Experimental results

formula	superconducting temperature (measured) [K]
Bi4O4S3 (zero resistance, sample with 8.6 K onset)	4.5
V3Au (Pm-3n, A15, highest reported, composition may deviate from 3:1)	3.2
K3C60	19.8
Ti0.1Nb0.9 (Im-3m, bcc)	9.5
Pb3Yb (Pm-3m, L1_2)	0.23
Na2CsC60 (sc)	12
PbMo5.1S6 (Chevrel)	14.4
Sc3CoC4	4.5
YBa2Cu3O7 (film, zero resistance; epitaxial on SrTiO3(100), as-deposited, cooled in 2700 Pa O2; formula nominal, oxygen content slightly below 7)	88
Nb0.76Ge0.24 (Pm-3n, A15, as-deposited, partly disordered)	19.7
Hf0.15Nb0.85 (bcc)	9.85
ZrNi2Ga (Heusler)	2.85
Nb3Au (Pm-3n, A15)	11.3
YBa2Cu3O7 (film, zero resistance, 300 nm c-axis film on YSZ-buffered Si)	87
YBa2Cu3O6.78 (approximate value)	60
SrTiO3 (perovskite, reduced, oxygen-deficient SrTiO3-d, approximate)	0.3